Reported measurements

- NH4N3 (orthorhombic, F5_8): density (measured) 1.3459 g/cm³
- TlCl (Pm-3m, CsCl structure): density (measured) 7.07 g/cm³
- SiC (ceramic, sintered substrate): density (measured) 3.2 g/cm³
- U2N3 (β, hexagonal, theoretical (full) density): density (measured) 12.24 g/cm³